According to lab measurements, Fe2Hf (P63/mmc, C14, 181Ta probe on Hf site, for Ta, 298 K) has a hyperfine field of 85 kOe. In the laboratory, GdIr2 (for Ir, 20 K) shows a hyperfine field of 229 kOe. According to lab measurements, Eu0.5Y1.5PdSi3 (powder, R1 site, for Eu, 2 K) has a hyperfine field of 372 kOe. In the laboratory, Fe0.99O (centre of a spread of fields, ±20 kG, for Fe, 77 K) shows a hyperfine field of 340 kOe. According to lab measurements, Fe (α, particles of 35 nm or larger in reduced clay catalyst, for Fe, 298 K) has a hyperfine field of 331 kOe. In the laboratory, Fe3C (film, for Fe, 298 K) shows a hyperfine field of 210 kOe. According to lab measurements, Fe2O3 (maghemite (γ), site with 0.27 mm/s isomer shift, for Fe, 298 K) has a hyperfine field of 488 kOe. According to lab measurements, Fe0.745Ni0.255 (α2 martensite, phase in Dronino meteorite, for Fe, 295 K) has a hyperfine field of 337 kOe. In the laboratory, Fe79P14B7 (amorphous, average over field distribution, for Fe, 300 K) shows a hyperfine field of 247 kOe. According to lab measurements, Fe0.918C0.082 (martensite, Fe with second-nearest-neighbour C, unaged martensite, for Fe) has a hyperfine field of 334 kOe. According to lab measurements, EuTiO3 (extrapolated to 0 K, for Eu) has a hyperfine field of 325 kOe. In the laboratory, NiCl2 (for Ni) shows a hyperfine field of 33 kOe. According to lab measurements, Rh2FeSn (Heusler, for Sn, 77 K) has a hyperfine field of 55 kOe. In the laboratory, Fe3B7O13Br (trigonal boracite, site C, for Fe, 14.9 K) shows a hyperfine field of 52 kOe. In the laboratory, FeGe (P6/mmm, hexagonal B35 (CoSn type), for Fe, 20 K) shows a hyperfine field of 151 kOe. According to lab measurements, Pb0.5(Cu0.8Fe0.2)0.5Sr2Y0.5Ca0.5(Cu0.8Fe0.2)2O7 (powder, 1212, Fe3+ at Cu(2) site, low temperature, nominal composition, oxygen content approximate, for Fe) has a hyperfine field of 381 kOe. According to lab measurements, Fe2Ti (for Fe, 78 K) has a hyperfine field of 92 kOe. According to lab measurements, Ho2Fe17N2.6 (9d site average, for Fe, 85 K) has a hyperfine field of 389 kOe. According to lab measurements, Ca0.5Y2.5Sn0.5Fe4.5O12 (garnet, octahedral a site, for Sn, 77 K) has a hyperfine field of 201 kOe. In the laboratory, Sm3Fe5O12 (Ia-3d, garnet, dilute 151Eu on Sm sites from 151Sm source, one of three fields, for Eu, 4.2 K) shows a hyperfine field of 438 kOe. In the laboratory, TbFe2H4 (Fd-3m, C15, for H, 4.2 K) shows a hyperfine field of 18 kOe. In the laboratory, NpCo2 (polycrystal, Laves phase, Np site, for Np) shows a hyperfine field of 980 kOe. In the laboratory, Fe4N (corner Fe_A site, for Fe, 298 K) shows a hyperfine field of 345 kOe. According to lab measurements, Ba2FeMoO6 (polycrystal, cubic double perovskite, Fe on ordered site, annealed 1300 C, for Fe, 10 K) has a hyperfine field of 457 kOe.